Energy gap
- LuSi: 0 eV
- LuVO4: 3.8 eV